{"formula": "Cs (Im-3m, bcc, annealed, 300 K)", "source": "measured", "Young's modulus [GPa]": 1.7}